Experimental results

| composition | unit cell, measured |
|---|---|
| Cu3PSe4 (enargite type) | b = 6.688 Å |